Laboratory data

| composition | melting point [°C], lab-measured |
|---|---|
| Ta2Si | 2440 |
| Mo2C (P63/mmc, β, hexagonal L'3) | 2520 |
| SiBr4 (molecular lattice) | 5 |
| Cs2O2 | 597 |
| Tl2LaBr5 (5% Ce-doped) | 548 |
| UN (under 2.5 atm nitrogen) | 2850 |
| NiAl2O4 | 2015 |
| I2 | 112 |
| La2Ti2O7 (congruent) | 1790 |
| MgO | 2880 |
| H2SO4(H2O) (congruent) | 8.56 |
| Sb2O3 (Pccn, valentinite) | 655 |
| GdI3 (BiI3 type, doped with 2% Ce) | 926 |
| Ag2GeS3 (congruent) | 638 |
| KNO3 (trigonal) | 334 |
| S (orthorhombic, rapidly heated, metastable) | 112.8 |
| Ni (polycrystal, electroformed, 99.8% pure) | 1455 |
| N (solid, molecular solid) | -210 |
| POF3 | -39.4 |
| CuGaS2 (I-42d, chalcopyrite, exactly stoichiometric composition) | 1240 |
| KNO3 (trigonal) | 333 |
| Ta2O5 | 1877 |
| S (monoclinic β) | 118.95 |
| Rb9O2 (incongruent) | 40.2 |